Measured properties

Experiment gives Cd (P63/mmc, hcp, 273 K) a thermal conductivity of 98 W/(m K).
Experiment gives C (graphite, along c) a thermal conductivity of 2.2 W/(m K).
Experiment gives Ge2Sb2Te5 (film, fcc, 298 K) a thermal conductivity of 0.45 W/(m K).
Experiment gives Mo (Im-3m, bcc, 273 K) a thermal conductivity of 134 W/(m K).